Ti0.962Al0.038 (β, partial diffusion coefficient, for Al, 1523 K) | experimental | diffusion coefficient 1.41e-08 cm²/s
GaAs (Si-doped, n-type, 3e18 cm-3 electrons as grown, for Ga, 1009 K) | experimental | diffusion coefficient 1.45e-16 cm²/s
Cu0.88Zn0.12 (α, partial (intrinsic) coefficient from interdiffusion with markers, for Zn, 1128 K) | experimental | diffusion coefficient 2.6e-09 cm²/s
KAlSi3O8 (orthoclase, for Na, 1123 K) | experimental | diffusion coefficient 5e-11 cm²/s
WO3 (film, electrochemically prepared film, for Li) | experimental | diffusion coefficient 4e-13 cm²/s
Cu2O (oxygen pressure 2e-5 atm, for O, 1175 K) | experimental | diffusion coefficient 4.9e-12 cm²/s
Cu0.775Zn0.225 (α, partial (intrinsic) coefficient from interdiffusion with markers, for Cu, 1128 K) | experimental | diffusion coefficient 3.5e-09 cm²/s
Ti (β, extrapolated to zero solute concentration, for V, 1523 K) | experimental | diffusion coefficient 1.37e-08 cm²/s
LiNi0.33Mn0.33Co0.33O2 (layered, approximate, for Li, 334 K) | experimental | diffusion coefficient 5e-08 cm²/s
Cu0.954In0.046 (intrinsic diffusion coefficient, for In, 970 K) | experimental | diffusion coefficient 2e-10 cm²/s
La1.7Gd0.3Mo2O9 (β, oxygen tracer diffusion coefficient D*, for O, 1073 K) | experimental | diffusion coefficient 1.41e-06 cm²/s
La0.80Sr0.20MnO3 (perovskite, tracer D*, pO2 1 atm, for O, 973 K) | experimental | diffusion coefficient 3.1e-16 cm²/s
Si (amorphous, approximate value, free diffusion without trapping, for Au, 673 K) | experimental | diffusion coefficient 4e-15 cm²/s
Cu9S5 (low-temperature digenite, for Cu, 346 K) | experimental | diffusion coefficient 1.2e-10 cm²/s
Zr (P63/mmc, α, for Ni, 1023 K) | experimental | diffusion coefficient 4e-07 cm²/s
Th (polycrystal, β, for Hf, 1963 K) | experimental | diffusion coefficient 2.09e-07 cm²/s
GaAs (fast interstitial diffusion, for Cu, 773 K) | experimental | diffusion coefficient 1.1e-05 cm²/s
Si (for Mn, 1373 K) | experimental | diffusion coefficient 3e-06 cm²/s
Zn13.1Cd3.5Ag83.4 (ternary interdiffusion, main coefficient, Ag as solvent, solvent-fixed frame, for Zn, 873 K) | experimental | diffusion coefficient 1.2e-10 cm²/s
Pd80Si20 (amorphous, for H, 332 K) | experimental | diffusion coefficient 4.1e-08 cm²/s
ZnSe (polycrystal, CrSe powder source, average of two methods, for Cr, 1273 K) | experimental | diffusion coefficient 5.7e-10 cm²/s
NiS (self-diffusion of metal, for Ni, 1073 K) | experimental | diffusion coefficient 1.4e-08 cm²/s
CoO (chemical diffusion coefficient, Cr-doped x=3.86e-3, in air, for Co, 1373 K) | experimental | diffusion coefficient 2.44e-06 cm²/s
Fe (δ, at melting point, for Mn, 1809 K) | experimental | diffusion coefficient 2.57e-07 cm²/s